- Lu2Mn3Si5 (P4/mnc, polycrystal, Sc2Fe3Si5 type): magnetic order (experimental) ferrimagnetic
- NiWO4 (wolframite): magnetic order (experimental) antiferromagnetic
- FeS (hexagonal): magnetic order (experimental) antiferromagnetic
- NiS2 (with weak ferromagnetism at lowest temperatures): magnetic order (experimental) antiferromagnetic